Laboratory data

## MgFeSiO4 (Pnma, powder, olivine, Fe2+ at M2, against alpha-Fe at room temperature, annealed at 800 C, for Fe, 573 K)
Experimental results
isomer shift: 1 mm/s

## SrFeO3 (cubic perovskite, relative to alpha-Fe, for Fe, 298 K)
Experimental results
isomer shift: 0.05 mm/s

## BeTe (against ZnTe source, for Te, 77 K)
Experimental results
isomer shift: -0.4 mm/s

## FeOOH (feroxyhyte, relative to Fe foil, for Fe, 4.2 K)
Experimental results
isomer shift: 0.45 mm/s